- CaS (295 K): heat capacity (lab-measured) 11.32 cal/(mol K)
- CuFeS2 (298 K): heat capacity (lab-measured) 23.099 cal/(mol K)